As measured, Pt0.95Co0.05 is found to have a Curie temperature of 96 K.
As measured, Sc3In (from initial susceptibility) is found to have a Curie temperature of 6.1 K.